Laboratory data

Experiment gives Pb5Sb4S11 (α, monoclinic, mineral boulangerite) a unit cell of c = 8.09 Å. Experiments find that Pu (298 K) has a unit cell of a = 6.18 Å, b = 4.83 Å, c = 10.96 Å. Experiments find that AlO(OH) (boehmite, 299 K) has a unit cell of a = 2.87 Å, b = 12.23 Å, c = 3.7 Å. Experiments find that TbCl3(H2O)6 (298 K) has a unit cell of c = 7.89 Å. Experiment gives SiO2 (RUB-3 (RTH), porosil framework, may contain organic template) a unit cell of a = 14 Å, b = 13.7 Å, c = 7.4 Å. Experiment gives Ce10Fe30Al60 (R-3m, Th2Zn17 type, Ce2(Fe,Al)17 solid solution) a unit cell of a = 9 Å, c = 12.87 Å. Experiments find that WB (δ, tetragonal) has a unit cell of a = 3.12 Å, c = 16.93 Å. Experiments find that Cu2ZnSnS4 (I-4, film, kesterite, Cu-poor, Zn-poor polycrystalline film) has a unit cell of a = 5.43 Å, c = 10.83 Å.